Experimental results

Experiments find that TiO2 (P42/mnm, rutile, mean for natural mineral) has a Vickers hardness of 1050 kgf/mm².

Experiments find that Fe2O3 (hematite, 100 g load) has a Vickers hardness of 1040 kgf/mm².